Experimental results

formula	density (measured) [g/cm³]
Na (bcc, 293 K)	0.971
H6TeO6 (α)	3.07
N2H5Br (solid, 298 K)	2.3
K3Sb (P63/mmc, hexagonal, calculated from crystal structure)	2.35
Ba(Nd0.67W0.33)O3 (perovskite, from unit-cell volume)	7.376
Ca12Al14O33 (I-43d, mayenite, calculated from X-ray cell)	2.68
TiN (whisker)	5.4
RbCr(SO4)2(H2O)12	1.946